| composition | resistivity [μΩ cm], experimental |
|---|---|
| Al (electrical conductivity, 300 K) | 2.8237 |
| Cu (cathode copper, 99.9% Cu) | 1.72 |
| Rh (conductivity, rounded to integer) | 4.35 |
| Sn (polycrystal, 99.8% minimum purity, 293 K) | 11.5 |
| Cu (film, remote-plasma CVD film) | 2 |
| Mg77Zn23 (amorphous, melt-spun metallic glass, 293 K) | 43.1 |
| Li (Im-3m, bcc, 293 to 298 K) | 9.5 |
| KC8 (stage-1 graphite intercalation compound, conductivity, in the basal plane, 298 K) | 9.09 |
| W (Im-3m, polycrystal, bcc, pure recrystallised wire, normal temperature) | 5.5 |
| Li (Im-3m, bcc, 273 K) | 8.12 |
| Ni3Sn4 | 30 |
| Cu0.805Zn0.195 (80 wt% Cu, 350 K) | 5.71 |